Measured properties

CuO (extrapolated to infinite wavelength) by measurement -> refractive index 2.54